Reported measurements

[measured] Fe (α, to ε phase, 298 K): transition pressure = 126 kbar